C (Fd-3m, diamond, 1 kg (9.8 N) load) by measurement -> Knoop hardness 7000 kgf/mm²
Y2O3 (ceramic, cubic) by measurement -> Knoop hardness 720 kgf/mm²
MgO (Fm-3m, rocksalt) by measurement -> Knoop hardness 692 kgf/mm²
CaF2 (polycrystal, hot-pressed Irtran) by measurement -> Knoop hardness 200 kgf/mm²
ZnS (sphalerite, CVD material) by measurement -> Knoop hardness 178 kgf/mm²
SiC (approximate) by measurement -> Knoop hardness 2750 kgf/mm²
CsI by measurement -> Knoop hardness 20 kgf/mm²
B4C (HK 0.1, approximate) by measurement -> Knoop hardness 3000 kgf/mm²
SiC by measurement -> Knoop hardness 2700 kgf/mm²
NaAlSi3O8 (albite, 50 g load) by measurement -> Knoop hardness 490 kgf/mm²
SiO2 (amorphous, fused silica, 200 g load) by measurement -> Knoop hardness 461 kgf/mm²
As2Se3 (amorphous) by measurement -> Knoop hardness 156 kgf/mm²